Laboratory data

compound & method & Young's modulus [GPa] \\
\hline
B4.3C (523 K) & experiment & 430 \\
CdTe (polycrystal, hot-pressed Irtran, 77 K) & experiment & 36 \\